Measured properties

Q: What magnetic order has been measured for La2CuO4 (T phase)?
A: antiferromagnetic.

Task: give the experimental result for Au4Mn (atomically ordered state).
Answer: magnetic order ferromagnetic

Task: give the experimental result for BiFeO3 (bulk, at room temperature).
Answer: magnetic order antiferromagnetic

Q: What magnetic order has been measured for Y2Ru2O7 (Fd-3m, pyrochlore, glassy character)?
A: antiferromagnetic.